Laboratory data

- Nd2AlO3N (tetragonal): unit cell (measured) c = 12.52 Å
- Na3(UO2)2F3(OH)4(H2O)2: unit cell (measured) a = 15.125 Å, b = 6.941 Å, c = 11.257 Å
- Sr(Cr0.5Re0.5)O3 ((NH4)3FeF6 type): unit cell (measured) a = 7.82 Å
- NdB8O11(OH)5: unit cell (measured) a = 9.826 Å, b = 14.205 Å, c = 7.914 Å
- Mn7(OH)3(VO4)4 (powder, idealized formula, sample slightly Mn and V deficient): unit cell (measured) a = 13.229 Å, c = 5.255 Å
- ZnMoO4 (powder, β): unit cell (measured) a = 4.699 Å, b = 5.749 Å, c = 4.904 Å
- KAl3(SO4)2(OH)6 (alunite): unit cell (measured) a = 6.96 Å, c = 17.35 Å
- YBa2Cu2.88Zn0.12O6.83 (orthorhombic 1-2-3): unit cell (measured) a = 3.82 Å, b = 3.89 Å, c = 11.67 Å
- CaMnMn2Fe2(PO4)4(OH)2(H2O)8 (jahnsite-(CaMnMn)): unit cell (measured) a = 14.887 Å, b = 7.152 Å, c = 9.966 Å
- Mg(OH)2 (P-3m1, CdI2 type (C6)): unit cell (measured) a = 3.12 Å, c = 4.73 Å
- Fe72.5Ga13.75Al13.75 (Fm-3m, DO3): unit cell (measured) a = 5.838 Å
- SrZnMnFe16O27 (P63/mmc, powder, W-type hexaferrite): unit cell (measured) a = 5.9 Å, c = 32.8 Å
- Ag3AuTe2 (petzite, cubic): unit cell (measured) a = 10.38 Å
- LiAlSi4O10 (petalite): unit cell (measured) a = 11.76 Å, b = 5.14 Å, c = 7.62 Å
- Np2S5 (tetragonal, Th2S5 type): unit cell (measured) a = 10.48 Å, c = 9.84 Å
- ZrO2 (tetragonal, high-temperature form): unit cell (measured) a = 5.085 Å, c = 5.166 Å
- Li3K3Y7(BO3)9: unit cell (measured) a = 20.743 Å, b = 6.387 Å, c = 17.474 Å
- K(Ga0.5Na0.5)F3 (perovskite type): unit cell (measured) a = 8.246 Å
- Ce (α (fcc)): unit cell (measured) a = 4.85 Å
- ZnPt3 (Pm-3m, AuCu3 I type (L1_2)): unit cell (measured) a = 3.893 Å
- MgB3O3(OH)5(H2O)5 (kurnakovite): unit cell (measured) a = 8.344 Å, b = 10.59 Å, c = 6.443 Å
- Mg6Cr2(OH)16CO3(H2O)4: unit cell (measured) a = 6.18 Å, c = 15.55 Å
- Cd2Ge7O16 (P-4b2): unit cell (measured) a = 11.31 Å, c = 4.63 Å
- B2Cl4 (orthorhombic): unit cell (measured) a = 11.9 Å, b = 6.281 Å, c = 7.69 Å
- CoTe2 (P-3m1, CdI2 type (C6)): unit cell (measured) a = 3.78 Å, c = 5.4 Å
- CuGa(CN)4 (cubic): unit cell (measured) a = 5.729 Å
- Ca2P4O12(H2O): unit cell (measured) a = 7.72 Å, b = 10.52 Å, c = 7.15 Å
- RbIO4 (I41/a, tetragonal H0_4): unit cell (measured) a = 5.921 Å, c = 13.052 Å
- NH4ClO4 (II (orthorhombic), 298 K): unit cell (measured) a = 9.231 Å, b = 5.813 Å, c = 7.453 Å
- K2SO4 (β): unit cell (measured) a = 7.485 Å, b = 5.726 Å, c = 10.067 Å
- HgSe (F-43m, zinc blende): unit cell (measured) a = 6.068 Å
- PuOI (P4/nmm, PbFCl type): unit cell (measured) a = 4.03 Å, c = 9.15 Å